| formula | refractive index, measured |
|---|---|
| K2ZnSiO4 (at 589 nm, isometric) | 1.6 |
| Co(NH3)4(NO2)2NO3 (cis isomer, least principal value) | 1.6 |
| ZnGeP2 (I-42d, chalcopyrite, mid-infrared) | 3.1 |
| KH2PO4 (at 200 nm, absolute, relative to vacuum, along c, 297.95 K) | 1.6 |
| Cu2O (Pn-3m, at 671 nm, cuprite) | 2.8 |
| NH4H2PO4 (at 1500 nm, in the basal plane) | 1.5 |
| Na10Fe2Si8O24 (at 589 nm, in the basal plane) | 1.6 |
| LiMnPO4 (Pnma, at 589 nm, lithiophilite, greatest principal value) | 1.7 |
| MgCr2O4 (at 589 nm) | 2.1 |
| BiOCl (at 589 nm, 298 K) | 2.1 |
| Mg3B7O13Cl (at 589 nm, boracite, birefringent, single value) | 1.7 |
| Bi4Ge3O12 (mean index) | 2.1 |